In the laboratory, Sr10(PO4)6Cl2 (P63/m, apatite) shows a unit cell of a = 9.878 Å. In the laboratory, Ti2Co21B6 (Fm-3m, 298 K) shows a unit cell of a = 10.537 Å. In the laboratory, MnTe (P63/mmc, NiAs type) shows a unit cell of a = 4.14 Å, c = 6.7 Å. In the laboratory, Cs0.9Lu3F9.9 (P-6m2) shows a unit cell of a = 7.943 Å, c = 4.227 Å. According to lab measurements, C (chaoite) has a unit cell of a = 8.948 Å, c = 14.08 Å. In the laboratory, NaPr3Ge4O13 (triclinic cell) shows a unit cell of a = 7.18 Å, b = 11.61 Å, c = 7.04 Å. According to lab measurements, Sr9Ga(PO4)7 has a unit cell of a = 18.237 Å, b = 10.581 Å, c = 8.978 Å. According to lab measurements, Tm2Si2O7 (powder, type C (monoclinic)) has a unit cell of a = 6.818 Å, c = 4.679 Å. In the laboratory, Rb shows a unit cell of a = 5.585 Å. In the laboratory, La2C3 (I-43d, Pu2C3 type) shows a unit cell of a = 8.819 Å. According to lab measurements, CdLa2Se4 (I-43d, Th3P4 type) has a unit cell of a = 8.94 Å. According to lab measurements, Sr0.3333La0.4444TiO3 (Pm-3m, powder, perovskite, pseudocubic cell, octahedral tilting ignored) has a unit cell of a = 3.882 Å. According to lab measurements, TiO (Fm-3m, rock salt, cubic phase stable at 1250-1800 C) has a unit cell of a = 4.18 Å. In the laboratory, ErNi2Al3 (HoNi2.6Ga2.4 type) shows a unit cell of a = 9.01 Å, c = 4.049 Å. In the laboratory, Ni4B3 (orthorhombic o-Ni4B3) shows a unit cell of a = 11.954 Å, b = 2.982 Å, c = 6.568 Å. According to lab measurements, Ga3Tb (P63/mmc, α, Ni3Sn type) has a unit cell of a = 6.278 Å, c = 4.507 Å. In the laboratory, Mg2Ga (hexagonal) shows a unit cell of a = 7.87 Å, c = 6.95 Å. According to lab measurements, ZnInTe2 (tetragonal) has a unit cell of a = 12.18 Å, c = 6 Å. In the laboratory, (Ba0.7Sr0.3)0.995Nd0.005Ti0.995Mn0.005O3 (P4mm, ceramic, tetragonal perovskite) shows a unit cell of a = 3.975 Å, c = 3.969 Å. According to lab measurements, Tl (α) has a unit cell of a = 3.457 Å, c = 5.525 Å. In the laboratory, Fe3Pt (Pm-3m) shows a unit cell of a = 3.72 Å. In the laboratory, MnCr2S4 (monoclinic high-pressure, cation-deficient NiAs type, quenched from high pressure, ordered) shows a unit cell of a = 5.98 Å, b = 3.45 Å. In the laboratory, Ni49.4Mn26.2Ga20.7Cu3.7 (polycrystal, 7M martensite, fibre after ordering anneal, as-spun composition, 298 K) shows a unit cell of a = 4.25 Å, b = 5.52 Å, c = 42.1 Å. According to lab measurements, YBa2Cu3O6.5 has a unit cell of a = 3.834 Å, b = 3.878 Å, c = 11.74 Å. In the laboratory, Cr46Fe54 (σ) shows a unit cell of a = 8.8 Å, c = 4.544 Å. According to lab measurements, Ba44Cu45O87Cl4 (Im-3m) has a unit cell of a = 18.27 Å. In the laboratory, MnHAsO4(H2O) (krautite) shows a unit cell of a = 8.012 Å, b = 15.956 Å, c = 6.801 Å. According to lab measurements, NaYb(MoO4)2 (I41/a, scheelite) has a unit cell of a = 5.171 Å. According to lab measurements, ZrC (face-centred cubic) has a unit cell of a = 4.698 Å. In the laboratory, HoBa2Cu3O7 (orthorhombic 123) shows a unit cell of c = 11.676 Å. According to lab measurements, Zn0.98Ni0.01Co0.01O (P63mc, powder, wurtzite, calcined at 1100 C) has a unit cell of c = 5.205 Å. According to lab measurements, Li4B4Al3O12Cl (F-43c, polycrystal, cubic boracite) has a unit cell of a = 12.9 Å.